| formula | unit cell, measured |
|---|---|
| Al3Te3I (Al3Te3I type) | a = 11.254 Å, b = 4.1 Å, c = 19.826 Å |
| NaBi3O4Cl2 (I4/mmm, LiBi3O4Cl2 type) | a = 3.885 Å, c = 12.15 Å |
| LiGaSe2 | c = 6.541 Å |
| Yb5In2Sb6 (orthorhombic) | b = 23.001 Å |
| Xe (Fm-3m, fcc, low temperature) | a = 6.132 Å |
| Cd10(VO4)6Cl2 (apatite) | a = 10.11 Å |
| SrNi12B6 (R-3m) | a = 9.59 Å, c = 7.455 Å |
| Tl2Ba2CuO6 (polycrystal, 2201, oxygen-variable, quenched in air from 860 C) | a = 5.459 Å, b = 5.474 Å, c = 23.29 Å |
| Ce1.1Fe4B4 (298 K) | a = 7.08 Å |
| Cs2KScCl6 (Fm-3m, elpasolite (cubic K2NaAlF6 type)) | a = 10.88 Å |
| SrMoO4 (tetragonal) | a = 5.39 Å, c = 12.02 Å |
| TaC (fcc) | a = 4.465 Å |
| Nb3Sn (Pm-3n, A15, stoichiometric composition) | a = 5.289 Å |
| PtSb (P63/mmc, NiAs type) | a = 4.13 Å |
| Ca11AlSb9 (orthorhombic) | a = 11.832 Å, b = 12.505 Å, c = 16.674 Å |
| Nd0.5Sr0.5MnO3 (polycrystal, orthorhombic perovskite) | a = 5.426 Å, b = 7.634 Å, c = 5.475 Å |
| ErFe10.8Ti1.2 (I4/mmm, ThMn12 type) | a = 8.494 Å, c = 4.794 Å |
| Ti4Cu2O (Fd-3m, E9_3) | a = 11.47 Å |
| Pr2Ti2O7 (monoclinic, 298 K) | a = 12.996 Å, b = 7.704 Å, c = 5.485 Å |
| Cu2CoGeSe4 (zincblende-like, orthorhombic, 300 K) | a = 5.601 Å, b = 5.561 Å, c = 5.5 Å |
| CaSnS3 (film, orthorhombic) | a = 6.687 Å, b = 7.084 Å, c = 11.286 Å |
| Zr5Ga4 (P63/mcm, Ti5Ga4 type) | a = 8.35 Å, c = 5.757 Å |
| Al70Cr19Si11 (P63/mmc, μ, μ-Al4Mn type) | a = 20.1 Å, c = 24.7 Å |
| TiC0.92 | a = 4.325 Å |